| composition | Schottky barrier for electrons [eV], experimental |
|---|---|
| InP ((110) face, n-type, vacuum-cleaved surface, with Au, 300 K) | 0.49 |